Experimental results

Researchers measured Nb3Pd0.72Se7 and found that its unit cell is a = 12.803 Å, b = 3.413 Å, c = 21.058 Å.
When BiMg2(VO4)O2 is measured, the unit cell is a = 7.914 Å, b = 12.246 Å, c = 5.444 Å.
When BaO is measured, the unit cell is a = 5.523 Å.
When Ag2Te (silver telluride II, cubic) is measured, the unit cell is a = 6.585 Å.
Researchers measured Pr0.67Sr0.33Mn0.99Fe0.01O3 (ceramic, orthorhombic perovskite, 298 K) and found that its unit cell is a = 5.451 Å, b = 7.703 Å, c = 5.479 Å.
Researchers measured Ag51La14 (P6/m, powder, Ag51Gd14 type) and found that its unit cell is a = 12.955 Å, c = 9.525 Å.
When Nb2O5 (γ, orthorhombic) is measured, the unit cell is c = 3.92 Å.
When InAs (cubic) is measured, the unit cell is a = 6.048 Å.
When Na is measured, the unit cell is a = 4.23 Å.
Researchers measured BaTiO3 (Pm-3m, cubic perovskite, 423 K) and found that its unit cell is a = 4.01 Å.
When Cu2S (chalcocite (Cu2S III, orthorhombic), 298 K) is measured, the unit cell is a = 11.881 Å, b = 27.323 Å, c = 13.491 Å.
When Ba(BrO3)2(H2O) is measured, the unit cell is a = 9.071 Å, b = 7.896 Å, c = 9.634 Å.